By experiment, one obtains for BaMgF4 (293 K) an elastic constant C12 of 28.7 GPa. Measurements on La1.86Sr0.14CuO4 (297 K) yield an elastic constant C12 of 48 GPa. By experiment, one obtains for NH4Cl (solid) an elastic constant C12 of 9.7 GPa. Measurements on Ge (300 K) yield an elastic constant C12 of 48 GPa. Measurements on Al (Fm-3m, fcc) yield an elastic constant C12 of 61.9 GPa. Measurements on Ir (Fm-3m, fcc, 298 K) yield an elastic constant C12 of 242 GPa. By experiment, one obtains for Al (adiabatic, 298 K) an elastic constant C12 of 60.7 GPa. By experiment, one obtains for Be (hexagonal) an elastic constant C12 of 21.1 GPa. Measurements on RbCl (300 K) yield an elastic constant C12 of 6.12 GPa. Measurements on Na (Im-3m, bcc, adiabatic, 299 K) yield an elastic constant C12 of 6.47 GPa. Measurements on Ne (fcc, 6 K) yield an elastic constant C12 of 0.9 GPa. Measurements on Sn (I41/amd, β, 77 K) yield an elastic constant C12 of 57.9 GPa. Measurements on (ZrO2)0.8448(Y2O3)0.1552 (cubic, 973 K) yield an elastic constant C12 of 96.3 GPa. By experiment, one obtains for ZrC (carbon-deficient, ZrC0.89 to ZrC0.94, 298 K) an elastic constant C12 of 98.7 GPa. Measurements on InSb (298 K) yield an elastic constant C12 of 36.49 GPa. By experiment, one obtains for In (tetragonal, 293 K) an elastic constant C12 of 39.5 GPa.